Measured properties

According to lab measurements, SiC (R3m, 15R) has a pressure derivative of the bulk modulus of 4.3. According to lab measurements, MgO (298 K) has a pressure derivative of the bulk modulus of 4.08. In the laboratory, C60 (sc, 236 K) shows a pressure derivative of the bulk modulus of 13.8. In the laboratory, Fe (α (bcc)) shows a pressure derivative of the bulk modulus of 3.7. In the laboratory, YBa2Cu4O8 (powder) shows a pressure derivative of the bulk modulus of 8. According to lab measurements, NH4Al(SO4)2(H2O)12 (cubic, adiabatic modulus, 298 K) has a pressure derivative of the bulk modulus of 1.48. According to lab measurements, Sc has a pressure derivative of the bulk modulus of 2.8. According to lab measurements, RbCl (Fm-3m, NaCl structure) has a pressure derivative of the bulk modulus of 5.62. In the laboratory, W7Re13B (Fddd, orthorhombic Fddd, quenched high-temperature modification, 298 K) shows a pressure derivative of the bulk modulus of 7.3. According to lab measurements, BN (P63mc, wurtzite) has a pressure derivative of the bulk modulus of 4.9. In the laboratory, K2ReCl6 shows a pressure derivative of the bulk modulus of 8.1. According to lab measurements, Pb3(PO4)2 (trigonal high-pressure phase, fit to data at 1.8-6 GPa, extrapolated to zero pressure, 298 K) has a pressure derivative of the bulk modulus of 11.12. According to lab measurements, LiF has a pressure derivative of the bulk modulus of 4.7. According to lab measurements, AlAs (P63/mmc, NiAs type, high-pressure phase, extrapolated to zero pressure) has a pressure derivative of the bulk modulus of 4.6. According to lab measurements, UBe13 (298 K) has a pressure derivative of the bulk modulus of 5.8. In the laboratory, Fe72Pt28 (adiabatic, zero-pressure limit, just below Curie point, 363 K) shows a pressure derivative of the bulk modulus of 4. According to lab measurements, RbF (Fm-3m, NaCl structure) has a pressure derivative of the bulk modulus of 5.09. In the laboratory, LiCl (Fm-3m, NaCl structure, isothermal, dB_T/dP, 298 K) shows a pressure derivative of the bulk modulus of 5.63. According to lab measurements, NaCl has a pressure derivative of the bulk modulus of 6.04. According to lab measurements, NiS (P63/mmc, powder, NiAs type) has a pressure derivative of the bulk modulus of 4.4. In the laboratory, Ni3P (I-4, schreibersite, isothermal, third-order Birch-Murnaghan fit, powder and single-crystal data, 298 K) shows a pressure derivative of the bulk modulus of 4.5. In the laboratory, Mn5Si3O12 (garnet) shows a pressure derivative of the bulk modulus of 6.4. In the laboratory, NaCl (isothermal, linear fit 0-10 kbar, 550 K) shows a pressure derivative of the bulk modulus of 5.362. In the laboratory, Sr shows a pressure derivative of the bulk modulus of 2.5.